Measured properties

- PdH (H-implanted Pd, H/Pd ratio 1.0): superconducting temperature (experimental) 8.8 K
- La0.55Lu0.45 (La type, hexagonal): superconducting temperature (experimental) 2.2 K
- Co0.28Y0.72: superconducting temperature (experimental) 0.34 K
- Sr0.08WO3: superconducting temperature (experimental) 2.4 K
- Ga (α): superconducting temperature (experimental) 1.08 K
- Hf0.075Ta0.075W0.075Pt0.075Re0.7 (I-43m, α-Mn type): superconducting temperature (experimental) 5.7 K
- Y2Fe3Si5 (tP40): superconducting temperature (experimental) 2.4 K
- LaO0.96F0.04FeAs (approximate, in 9.9 T field parallel to ab): superconducting temperature (experimental) 14 K
- YBa2Cu3O7 (film, zero resistance, laser-ablated 0.27 um film on SrTiO3, nominal O7-delta, oxygen content not determined): superconducting temperature (experimental) 85 K
- Lu2Fe3Si5: superconducting temperature (experimental) 6 K
- Zn: superconducting temperature (experimental) 0.844 K
- Nb0.4Ti0.6 (composition approximate): superconducting temperature (experimental) 9.5 K